Silicon diphosphide (SiP2) is known to have a bandgap of 2.0 eV.

For dipalladium silicide, the bandgap is zero.

LaPtSi is a metal ($E_g$ = 0 eV).

UIr2Si2 is a metal, with no bandgap.